Values from experiment

- InSb (F-43m): electronic permittivity (measured) 16
- KCl (Fm-3m, rock-salt, 300 K): electronic permittivity (measured) 2.2
- Gd2O3 (from n squared): electronic permittivity (measured) 4.4
- CdS (along c, 300 K): electronic permittivity (measured) 5.4
- CdO: electronic permittivity (measured) 5.9
- SiC (P63mc, 2H, along c): electronic permittivity (measured) 6.8
- Te (along c, 298 K): electronic permittivity (measured) 38
- Sb2S3 (orthorhombic, along c): electronic permittivity (measured) 9.5
- KI: electronic permittivity (measured) 2.7
- CaF2 (Fm-3m, fluorite, at optical frequencies): electronic permittivity (measured) 2.1
- InAs (300 K): electronic permittivity (measured) 12
- KMgF3 (Pm-3m, cubic perovskite): electronic permittivity (measured) 2
- BaTiO3 (tetragonal, along c): electronic permittivity (measured) 5.1
- NaI (square of refractive index): electronic permittivity (measured) 2.9
- AlSb (optical dielectric constant): electronic permittivity (measured) 10
- KBr (Fm-3m, NaCl structure, square of refractive index): electronic permittivity (measured) 2.3